composition & method & formation enthalpy [kcal/mol] \\
\hline
As2O5 & experiment & -220.2 \\
TaB2 (hexagonal) & experiment & -52 \\